Experiments find that NaBrO3 (cubic, Hill average of single-crystal constants, adiabatic, 300 K) has a bulk modulus of 29.71 GPa. Experiment gives LiF (Fm-3m, rocksalt, adiabatic) a bulk modulus of 67 GPa. Experiments find that In (fct) has a bulk modulus of 41.1 GPa. Experiment gives YAlO3 a bulk modulus of 200.4 GPa.